Reported measurements

## K2BaNi(NO2)6 (for N-O)
Lab-measured results
bond length: 1.245 Å

## Na (P63/mmc, α, hcp (A3), for Na-Na, 5 K)
Lab-measured results
bond length: 3.7675 Å

## MgSO4 (Pnma, CuSO4 type, shortest metal-oxygen distance in octahedron, for Mg-O)
Lab-measured results
bond length: 1.99 Å

## Ge (amorphous, film, electron beam evaporated, for Ge-Ge)
Lab-measured results
bond length: 2.463 Å

## FeClMoO4 (tetragonal layered, axial intralayer bond, for Fe-Cl)
Lab-measured results
bond length: 2.209 Å

## KAlSi3O8 (P-1, microcline, mean of T1m site, for Si-O)
Lab-measured results
bond length: 1.614 Å

## Se (P21/c, α monoclinic (Se8 rings), average, for Se-Se)
Lab-measured results
bond length: 2.336 Å

## Pr2Si2O7 (RE Di G, mean over 8-coordinated Pr site, second site, for Pr-O)
Lab-measured results
bond length: 2.51 Å

## YB12 (Fm-3m, cubic D2f, for Y-B)
Lab-measured results
bond length: 2.8 Å

## Nb3B4 (shortest B-B, between the two single chains, for B-B)
Lab-measured results
bond length: 1.58 Å

## CrSb2 (loellingite, four of the six metal-anion bonds, for Cr-Sb, 298 K)
Lab-measured results
bond length: 2.717 Å

## Al0.015V0.985O2 (T (triclinic), average, V(2) site, for V-O, 298 K)
Lab-measured results
bond length: 1.935 Å